Values from experiment

Ni (fcc) by measurement -> shear modulus 73.6 GPa
Ca (Fm-3m, fcc (A1)) by measurement -> shear modulus 7.85 GPa
NaCl (Voigt average from experimental elastic constants) by measurement -> shear modulus 14.9 GPa
Mn by measurement -> shear modulus 76 GPa
NbC by measurement -> shear modulus 217 GPa
Mn (298 K) by measurement -> shear modulus 76.52 GPa
TiC0.97 (Fm-3m, rock-salt, from measured single-crystal constants, sqrt(c44(c11-c12)/2), 300 K) by measurement -> shear modulus 193 GPa
ZnS (polycrystal, cubic, polycrystal average from single-crystal data, 293 K) by measurement -> shear modulus 33 GPa
KNa3Al4Si4O16 (nepheline, hexagonal, Hill average from measured single-crystal stiffnesses, 298 K) by measurement -> shear modulus 33.2 GPa
Ca6Al2(SO4)3(OH)12(H2O)26 (ettringite) by measurement -> shear modulus 9.5 GPa
K (298 K) by measurement -> shear modulus 1.7 GPa
Mg2SiO4 (Fd-3m, γ, ringwoodite, spinel, 298 K) by measurement -> shear modulus 119 GPa
Mg0.8Fe0.2SiO3 (Pbca, orthorhombic pyroxene, isotropic average, 298 K) by measurement -> shear modulus 74.9 GPa
Fe (α, 293 K) by measurement -> shear modulus 84 GPa
AgBr (Fm-3m, rock salt, Hill average of single-crystal constants, 298 K) by measurement -> shear modulus 8.89 GPa
Gd by measurement -> shear modulus 22.77 GPa